Researchers measured TiS (hexagonal) and found that its melting point is 1780 °C.
When CaYAlO4 is measured, the melting point is 1810 °C.